NH4H2PO4 (sign convention uncertain, pressure probably taken as positive, 193 K) was studied experimentally, and its piezoelectric coefficient d36 equals -69 pC/N.
NH4H2PO4 (243 K) was studied experimentally, and its piezoelectric coefficient d36 equals -55 pC/N.
NH4H2PO4 was studied experimentally, and its piezoelectric coefficient d36 equals -48 pC/N.
As measured, NH4H2PO4 (point group -42m, x1 along 2-fold axis) is found to have a piezoelectric coefficient d36 of 52 pC/N.
As measured, NH4H2PO4 (sign convention uncertain, pressure probably taken as positive, 243 K) is found to have a piezoelectric coefficient d36 of -55 pC/N.
As measured, Li2SO4(H2O) is found to have a piezoelectric coefficient d36 of -4.2 pC/N.